Values from experiment

Sb2S3 (298 K) | experimental | formation enthalpy -160 kJ/mol
Al0.275Ni0.725 (α′, 298 K) | experimental | formation enthalpy -41 kJ/mol